As measured, NiTi (austenite, approximate value) is found to have a Young's modulus of 83 GPa.
As measured, Zr (P63/mmc, polycrystal, hcp, 298 K) is found to have a Young's modulus of 97.1 GPa.
As measured, CeFe3RuSb12 (Im-3, skutterudite, 99% dense, 298 K) is found to have a Young's modulus of 133 GPa.
As measured, SiC (ceramic, sintered, 298 K) is found to have a Young's modulus of 406 GPa.